Experimental results

Task: give the experimental result for KH (cubic, 298 K).
Answer: formation enthalpy -57.8 kJ/mol

Q: What formation enthalpy has been measured for As2O3?
A: -657.41 kJ/mol.

Task: give the experimental result for Ca3(AsO4)2 (298 K).
Answer: formation enthalpy -3298.7 kJ/mol

Q: What formation enthalpy has been measured for Ni3Sn2 (γ)?
A: -192.3 kJ/mol.

Task: give the experimental result for AgSCN.
Answer: formation enthalpy 87.86 kJ/mol

Task: give the experimental result for SiO2 (solid, 298.15 K).
Answer: formation enthalpy -910.9 kJ/mol

Task: give the experimental result for Ta3Al (298 K).
Answer: formation enthalpy -37.2 kJ/mol

Q: What formation enthalpy has been measured for SeO2 (298 K)?
A: -225.1 kJ/mol.

Q: What formation enthalpy has been measured for AgSnSe2 (saturated solid solution based on AgSnSe2, extrapolated from 210-310 C, 298 K)?
A: -124.9 kJ/mol.

Q: What formation enthalpy has been measured for ErH2?
A: -220.1 kJ/mol.

Task: give the experimental result for CaCl2 (orthorhombic).
Answer: formation enthalpy -794 kJ/mol

Task: give the experimental result for BaCO3 (298 K).
Answer: formation enthalpy -1217 kJ/mol

Task: give the experimental result for NaPb (298 K).
Answer: formation enthalpy -45.9 kJ/mol

Task: give the experimental result for Au2P3 (monoclinic, 298 K).
Answer: formation enthalpy -97.5 kJ/mol

Q: What formation enthalpy has been measured for SbBr3 (298 K)?
A: -259 kJ/mol.

Task: give the experimental result for EuF3 (orthorhombic).
Answer: formation enthalpy -1620 kJ/mol

Q: What formation enthalpy has been measured for Ga2Se3 (298 K)?
A: -405.85 kJ/mol.

Q: What formation enthalpy has been measured for KClO4 (298.15 K)?
A: -433.75 kJ/mol.

Task: give the experimental result for Sb4O6 (Fd-3m, senarmontite, 298 K).
Answer: formation enthalpy -1400 kJ/mol

Task: give the experimental result for CaS (298 K).
Answer: formation enthalpy -465 kJ/mol

Q: What formation enthalpy has been measured for AgO (298 K)?
A: -12.1 kJ/mol.

Task: give the experimental result for CaMgSi2O6 (298 K).
Answer: formation enthalpy -3202.4 kJ/mol

Task: give the experimental result for NaNO3 (298 K).
Answer: formation enthalpy -467.85 kJ/mol

Task: give the experimental result for CaSO4 (insoluble form, 298 K).
Answer: formation enthalpy -1434.1 kJ/mol